Researchers measured YZn (Pm-3m, β' (ordered beta-brass type), 4.2 K) and found that its unit cell is a = 3.558 Å. Researchers measured AcOF (cubic fluorite-like) and found that its unit cell is a = 5.943 Å. When ZnO (P63mc, film, wurtzite, strained sprayed film on glass, 0.1 M precursor, 298 K) is measured, the unit cell is c = 5.189 Å. When DyBe13 (Fm-3c, NaZn13 type) is measured, the unit cell is a = 10.24 Å. When Tl2LiBi(NO2)6 is measured, the unit cell is a = 10.66 Å. Researchers measured La0.8Na0.2MnO3 (polycrystal, rhombohedral, 298 K) and found that its unit cell is a = 5.492 Å, c = 13.329 Å. When UIr2 (Fd-3m, MgCu2 type (C15), 293 K) is measured, the unit cell is a = 7.509 Å. Researchers measured Cd2P2Se6 (rhombohedral) and found that its unit cell is c = 20.064 Å. When NbGa3 (I4/mmm, TiAl3 type, face-centred tetragonal cell) is measured, the unit cell is a = 5.378 Å. Researchers measured Mn (β-Mn) and found that its unit cell is a = 6.3 Å. Researchers measured IrSn2 (Fm-3m, fluorite type) and found that its unit cell is a = 6.338 Å. When URe2 (orthorhombic, low-temperature form, below 180 C) is measured, the unit cell is a = 5.6 Å, b = 9.18 Å, c = 8.46 Å. Researchers measured Co2MnGe (Fm-3m, Cu2MnAl type) and found that its unit cell is a = 5.744 Å. When Zn71Mg10Y19 ((Zn,Mg)4RE type, hexagonal) is measured, the unit cell is a = 14.3 Å, c = 14.1 Å. Researchers measured Mn2TeO6 (P42/mnm, powder, trirutile) and found that its unit cell is a = 4.608 Å, c = 9.114 Å. Researchers measured NiMg2 (hP18) and found that its unit cell is a = 5.19 Å, c = 13.22 Å. Researchers measured KFe3(SO4)2(OH)6 (jarosite, synthesized at 95 C, contains excess hydronium) and found that its unit cell is a = 7.31 Å, c = 17.042 Å. Researchers measured AgCa2Ta3O10 (I4/mmm) and found that its unit cell is a = 3.869 Å, c = 29.37 Å. Researchers measured CaFe2As2 (orthorhombic, low temperature) and found that its unit cell is a = 5.542 Å, b = 5.465 Å, c = 11.645 Å. When Mn (P4132, β (A13), 1023 K) is measured, the unit cell is a = 6.47 Å. Researchers measured Na7Al5Si7O24(CO3)(H2O)3 (P63mc, cancrisilite) and found that its unit cell is a = 12.575 Å, c = 5.105 Å. Researchers measured Cr4Al13Si4 (F-43m, α) and found that its unit cell is a = 10.917 Å. When Ca5(PO4)3Cl (monoclinic chlorapatite, P2_1/b setting, gamma = 120 deg, b = 2a) is measured, the unit cell is a = 9.628 Å, c = 6.764 Å. Researchers measured Ta6Co16Si7 (Fm-3m, Mg6Cu16Si7 type) and found that its unit cell is a = 11.198 Å.